Measured properties

compound & method & work function [eV] \\
\hline
Ho (polycrystal) & experiment & 3.22 \\
Pb & experiment & 4.3 \\